When PbZr0.4Ti0.6O3 (film, at 1 kHz, random orientation) is measured, the static permittivity is 715.

When BaZrO3 (ceramic, at 7 GHz) is measured, the static permittivity is 40.

Researchers measured Al2O3 (ceramic, at 1 MHz, 99% Al2O3 ceramic) and found that its static permittivity is 9.8.

When PbCl2 (0.5-3 MHz, 273 K) is measured, the static permittivity is 33.5.

Researchers measured LiH3(SeO3)2 (component 33, 298 K) and found that its static permittivity is 46.

Researchers measured BaTiO3 (ceramic, laminate, 0.05 wt% MnO, 0.10 wt% SiO2, 0.388 wt% BaO added) and found that its static permittivity is 2350.

When Al2O3 (film, thin-film capacitor dielectric) is measured, the static permittivity is 9.6.

When Sr3MgTa2O9 (complex perovskite, at microwave frequency) is measured, the static permittivity is 22.

Researchers measured AlN (P63mc, film, wurtzite) and found that its static permittivity is 8.65.

When PbCrO4 (crocoite) is measured, the static permittivity is 9.6.

When BaZrO3 (ceramic, perovskite) is measured, the static permittivity is 40.

When GaAs (high resistivity) is measured, the static permittivity is 13.

Researchers measured NaCl (Fm-3m, NaCl structure, at 1 MHz, 289 K) and found that its static permittivity is 5.93.

Researchers measured NiNb2O6 (5-500 kHz, along c, 298 K) and found that its static permittivity is 31.3.

When Sr2YSbO6 (tetragonal, at 1 MHz) is measured, the static permittivity is 10.9.

Researchers measured Ca3NbGa3Si2O14 (langasite type, along a, 298 K) and found that its static permittivity is 17.5.